Values from experiment

Q: What Schottky barrier for electrons has been measured for AgGaSe2 (ideality factor above 3.6, with Al)?
A: 0.55 eV.

Task: give the experimental result for Si ((111) face, n-type, type B epitaxial interface, 7-fold coordinated, with NiSi2).
Answer: Schottky barrier for electrons 0.79 eV

Task: give the experimental result for GaN (film, zero-field barrier from reverse current, 150-300 K, with Ni).
Answer: Schottky barrier for electrons 1.2 eV

Task: give the experimental result for Si ((111) face, single-crystalline epitaxial silicide, with ErSi2, 77 K).
Answer: Schottky barrier for electrons 0.29 eV

Task: give the experimental result for GaN (n-type, ion sputtered and annealed, with Pt).
Answer: Schottky barrier for electrons 1.65 eV

Task: give the experimental result for Si (n-type Si, with GdSi2).
Answer: Schottky barrier for electrons 0.39 eV

Q: What Schottky barrier for electrons has been measured for CdS (chemically prepared surface, with Pd, 298 K)?
A: 0.62 eV.

Q: What Schottky barrier for electrons has been measured for ZnO (film, (11-20) face, n-type, MOCVD epitaxial film, with Ag, 298 K)?
A: 0.92 eV.